Laboratory data

Researchers measured CuAlGeSe4 (tetragonal) and found that its band gap is 2.34 eV.
Researchers measured Na4MgGe2Se6 and found that its band gap is 2.53 eV.